Measured properties

Al was studied experimentally, and its heat of fusion equals 2.6 kcal/mol.

PbBr2 was studied experimentally, and its heat of fusion equals 4.43 kcal/mol.

As measured, Mg3(PO4)2 is found to have a heat of fusion of 29 kcal/mol.

Na3AlF6 was studied experimentally, and its heat of fusion equals 26.7 kcal/mol.

As measured, BaSO4 is found to have a heat of fusion of 9.7 kcal/mol.

As measured, Sr(NO3)2 (extrapolated from heats of solution at 350-450 C) is found to have a heat of fusion of 10.6 kcal/mol.

Na2MoO4 (SOL-D) was studied experimentally, and its heat of fusion equals 5.12 kcal/mol.

K (bcc) was studied experimentally, and its heat of fusion equals 0.56 kcal/mol.

As measured, Ca2P2O7 is found to have a heat of fusion of 24.1 kcal/mol.

H2S (triple point) was studied experimentally, and its heat of fusion equals 0.568 kcal/mol.